Reported measurements

- Zr0.9Y0.2O2.1 (cubic, dynamic modulus, 10 mol% Y2O3, along [100], 298 K): Young's modulus (experimental) 335 GPa
- Al2O3 (ceramic, fired at 2023 K, 293 K): Young's modulus (experimental) 369 GPa
- Be2C (cubic, 293 K): Young's modulus (experimental) 350 GPa
- Al2O3 (ceramic, 99.7% purity, density 3.95 g/cm3, grain size 4 um): Young's modulus (experimental) 410 GPa
- Mg (along c): Young's modulus (experimental) 50 GPa
- Zr (P63/mmc, hcp, average modulus): Young's modulus (experimental) 94 GPa
- CrN (Fm-3m, film, B1 NaCl structure, dc magnetron sputtered, poorly crystalline): Young's modulus (experimental) 225 GPa
- Al (dynamic modulus): Young's modulus (experimental) 74 GPa
- Pd (in tension): Young's modulus (experimental) 124 GPa
- Zr (P63/mmc, hcp α, along a): Young's modulus (experimental) 99 GPa
- Ti3SiC2: Young's modulus (experimental) 320 GPa
- Al2O3 (ceramic, sintered, density 3.92 g/cm3, about 99% dense): Young's modulus (experimental) 386 GPa
- Al2O3 (α, single-crystal fibre, along fibre axis): Young's modulus (experimental) 450 GPa
- Ti65Zr17Nb18 (polycrystal, bcc, nanogranular, cold worked and annealed; varies with treatment): Young's modulus (experimental) 58 GPa
- Ge (isotropic aggregate from single-crystal data): Young's modulus (experimental) 132 GPa
- NaCl (ceramic, cubic, polycrystal average computed from measured single-crystal data, 293 K): Young's modulus (experimental) 38 GPa
- MoS2 (monolayer, effective, from in-plane stiffness, in the basal plane): Young's modulus (experimental) 270 GPa
- SiO2 (amorphous, fused silica): Young's modulus (experimental) 74 GPa
- SiC (ceramic, 298 K): Young's modulus (experimental) 405 GPa
- Cu (polycrystal, rolled and annealed): Young's modulus (experimental) 120 GPa
- Ir (Fm-3m, fcc, 293 K): Young's modulus (experimental) 527 GPa
- Au (polycrystal, commercially pure, fine-grained, 298 K): Young's modulus (experimental) 78 GPa
- Cu (polycrystal, cold-rolled, textured, along transverse direction): Young's modulus (experimental) 140 GPa
- Cu9Al4 (γ, indentation modulus, assumed Poisson ratio 0.30, diffusion couple layer): Young's modulus (experimental) 187 GPa